By experiment, one obtains for Fe80P13C7 (amorphous) a density of 7.55 g/cm³.
Measurements on Co (P63/mmc, hcp, 293 K) yield a density of 8.8 g/cm³.
Measurements on S (given as specific gravity) yield a density of 2 g/cm³.
By experiment, one obtains for Zr2Al3 a density of 4.7 g/cm³.
By experiment, one obtains for Ni0.895Fe0.105 (composition converted from weight percent) a density of 8.8 g/cm³.
Measurements on MnSiO3 (rhodonite, specific gravity, natural gem mineral) yield a density of 3.6 g/cm³.
Measurements on Mn(NO3)2(H2O)4 yield a density of 2.2 g/cm³.
By experiment, one obtains for NH4Cr(SO4)2(H2O)12 (cubic alum) a density of 1.72 g/cm³.